Experimental results

LuAlO3 (perovskite, Ce-doped) by measurement -> unit cell a = 5.1 Å, b = 5.33 Å, c = 7.294 Å
BaMg(CO3)2 (R32, norsethite, hexagonal axes) by measurement -> unit cell a = 5.017 Å, c = 16.77 Å
Cu41Sn11 (cubic) by measurement -> unit cell a = 17.98 Å
PtGe2 (orthorhombic) by measurement -> unit cell a = 6.19 Å, b = 5.77 Å, c = 2.91 Å
Tb3Ni13B2 (P6/mmm, 298 K) by measurement -> unit cell a = 4.954 Å
Tl2O (R-3m, trigonal) by measurement -> unit cell a = 3.516 Å, c = 37.67 Å
ZnS (cubic (c-ZnS)) by measurement -> unit cell a = 5.41 Å
Al4.357Mn0.243Si1.400O9.700 (mullite, Mn3+, formula from wt% analysis) by measurement -> unit cell a = 7.563 Å, b = 7.721 Å, c = 2.883 Å
(NH4)2(HSO4)(H2PO4) by measurement -> unit cell a = 7.723 Å, b = 7.54 Å, c = 7.482 Å
GeSe (in-plane axis) by measurement -> unit cell c = 4.38 Å
NpS3 (ZrSe3 type, true c possibly doubled) by measurement -> unit cell c = 9.05 Å
Ta2O5 (β, orthorhombic, small subcell) by measurement -> unit cell c = 3.89 Å